Values from experiment

Sm (metal, paramagnetic state, for Sm) | measured | effective paramagnetic moment 1.74 μB